Values from experiment

Task: give the experimental result for Fe (99.95% pure).
Answer: density 7.9 g/cm³

Task: give the experimental result for (CaSO4)2(H2O) (hexagonal-R, soluble-anhydrite type, artificial).
Answer: density 2.7 g/cm³

Task: give the experimental result for Ag8SiS6 (cubic).
Answer: density 6.2 g/cm³

Task: give the experimental result for La3Ga5.5Ta0.5O14 (langasite type).
Answer: density 6.2 g/cm³

Task: give the experimental result for Li3Fe(MoO4)3 (Pnma, directly measured density).
Answer: density 4 g/cm³

Task: give the experimental result for Pb (vacuum-distilled, then compressed, 293 K).
Answer: density 11 g/cm³

Q: What density has been measured for Bi0.9Yb0.1FeO3 (ceramic, rhombohedral perovskite, X-ray density, nominal composition)?
A: 8.3 g/cm³.

Task: give the experimental result for Y3Si3O10(OH) (thalenite).
Answer: density 4.4 g/cm³

Q: What density has been measured for SiC (ceramic, α)?
A: 3.2 g/cm³.

Task: give the experimental result for C (less dense of two forms listed).
Answer: density 2.3 g/cm³

Task: give the experimental result for Se (printed as specific gravity).
Answer: density 4.8 g/cm³

Task: give the experimental result for ErCl3 (monoclinic, 298 K).
Answer: density 3.8 g/cm³

Q: What density has been measured for CaSiO3 (wollastonite, given as specific gravity)?
A: 2.9 g/cm³.

Task: give the experimental result for HfBe5.
Answer: density 6 g/cm³

Q: What density has been measured for Na3Li3Co2F12 (Ia-3d, powder, garnet, experimental density, not X-ray)?
A: 3.2 g/cm³.

Q: What density has been measured for Bi4S3Te (gruenlingite)?
A: 8.2 g/cm³.

Task: give the experimental result for Na7F(AsO4)2(H2O)19 (Fd-3c, directly measured density).
Answer: density 1.9 g/cm³

Task: give the experimental result for BeAlSiO4(OH) (euclase).
Answer: density 3 g/cm³

Task: give the experimental result for OsAs2 (omeiite, calculated from cell of natural mineral, about 14% Ru on Os site, 298 K).
Answer: density 11 g/cm³

Task: give the experimental result for SrSi (Cmcm, CrB type (CaSi isotype)).
Answer: density 3.5 g/cm³

Task: give the experimental result for TlF.
Answer: density 8.4 g/cm³

Q: What density has been measured for Cu2SiTe3 (X-ray density from lattice parameters)?
A: 5.7 g/cm³.

Q: What density has been measured for (CaSO4)2(H2O) (bassanite, from X-ray cell)?
A: 2.7 g/cm³.

Q: What density has been measured for Mg2Al4Si5O18 (beta cordierite)?
A: 2.6 g/cm³.

Task: give the experimental result for Na2SeO4 (Fddd, orthorhombic).
Answer: density 3.2 g/cm³

Task: give the experimental result for H6Pb10Al20(PO4)12(SO4)5(OH)40(H2O)11 (orpheite).
Answer: density 3.8 g/cm³

Q: What density has been measured for CdTe (approximate, rounded value)?
A: 5.8 g/cm³.

Task: give the experimental result for BaB6 (289 K).
Answer: density 4.4 g/cm³

Task: give the experimental result for ZrN (cubic).
Answer: density 7.1 g/cm³

Task: give the experimental result for Th(BH4)4.
Answer: density 2.6 g/cm³

Q: What density has been measured for Pb7Sb8S19 (heteromorphite, monoclinic, calculated from X-ray cell)?
A: 5.9 g/cm³.

Q: What density has been measured for NiS (millerite, given as specific gravity)?
A: 5.5 g/cm³.